Mg (300 K) by measurement -> heat capacity 24 J/(mol K)
Ag2CrO4 (298 K) by measurement -> heat capacity 142 J/(mol K)
K2SO4 (mean over the temperature range, 286 to 318 K) by measurement -> heat capacity 143 J/(mol K)
Pb (296 K) by measurement -> heat capacity 29 J/(mol K)
Na2SO4 (298 K) by measurement -> heat capacity 127 J/(mol K)
Fe by measurement -> heat capacity 27 J/(mol K)
Au by measurement -> heat capacity 26 J/(mol K)
UO2 (298 K) by measurement -> heat capacity 64 J/(mol K)
Ca3Al2O6 (300 K) by measurement -> heat capacity 205 J/(mol K)
Ir (Fm-3m, fcc, 298.15 K) by measurement -> heat capacity 25 J/(mol K)
Be (293 K) by measurement -> heat capacity 17 J/(mol K)
Te by measurement -> heat capacity 26 J/(mol K)
FeS2 (pyrite, 273 K) by measurement -> heat capacity 60 J/(mol K)
S (α) by measurement -> heat capacity 23 J/(mol K)
MoCl3 (298 K) by measurement -> heat capacity 95 J/(mol K)
BaO (300 K) by measurement -> heat capacity 47 J/(mol K)
Mn2O3 (298 K) by measurement -> heat capacity 98 J/(mol K)
CaSiO3 (α, pseudowollastonite, 298 K) by measurement -> heat capacity 86 J/(mol K)
BaCl2 (mean over 0-100 C, 273 to 373 K) by measurement -> heat capacity 77 J/(mol K)
ZnGa2Te4 (smoothed values, 300 K) by measurement -> heat capacity 175 J/(mol K)
Te (crystalline, mean over the temperature range, 288 to 373 K) by measurement -> heat capacity 26 J/(mol K)
Al2O3 (δ, 298.15 K) by measurement -> heat capacity 81 J/(mol K)
CaMg(CO3)2 (dolomite, 298 K) by measurement -> heat capacity 171 J/(mol K)
Ca3(PO4)2 by measurement -> heat capacity 230 J/(mol K)
Y (300 K) by measurement -> heat capacity 25 J/(mol K)
ZrBr2 (298 K) by measurement -> heat capacity 87 J/(mol K)
Pt by measurement -> heat capacity 26 J/(mol K)
Cr2O3 (hexagonal) by measurement -> heat capacity 111 J/(mol K)
Na2MoO4 (298 K) by measurement -> heat capacity 142 J/(mol K)
KNO3 (293 K) by measurement -> heat capacity 95 J/(mol K)
Ti2O3 (s-A, 298 K) by measurement -> heat capacity 96 J/(mol K)
Sb (298 K) by measurement -> heat capacity 26 J/(mol K)